Reported measurements

Experiment gives Ge ((110) face, Ge grown on GaAs at 425 C, with GaAs) a size of the valence band offset of 0.53 eV.

Experiment gives CdS (with CdTe) a size of the valence band offset of 0.94 eV.

Experiments find that HfO2 (film, ultrathin film on Si, with Si, Si's edge is higher) has a size of the valence band offset of 3 eV.

Experiments find that In0.53Ga0.47As (with Al0.52In0.48As, In0.53Ga0.47As's edge is higher) has a size of the valence band offset of 0.2 eV.